| composition | activation energy of diffusion [kJ/mol], lab-measured |
|---|---|
| Pb (Fm-3m, fcc, for Pb) | 109.1 |
| Pu (δ, interdiffusion, 3-7.9 at.% Ga, for Ga, 623 to 790 K) | 156.5 |
| Nb (for O, 1333 to 1923 K) | 129.8 |
| Al (for Cu) | 123.5 |
| ZrSiO4 (I41/amd, zircon, 4He, natural, radiation dose 1.5e18 alpha/g, for He, along c) | 162 |
| Al (for Pb, 777 to 876 K) | 146 |
| Ta (bcc, for H) | 13.5 |
| P (P4 plastic crystal, per mole of diffusing P4 molecules, for P) | 114 |
| FeSi (P213, B20, for Ge, 1000 to 1500 K) | 234 |
| Cu2O (for Ag, 1073 to 1273 K) | 118.36 |
| Pb0.949Tl0.051 (for Pb, 480 to 596 K) | 107.8 |
| Cu0.533Zn0.467 (polycrystal, β, ordered, lower end of ordered range, curved Arrhenius plot, for Cu, 573 K) | 129.8 |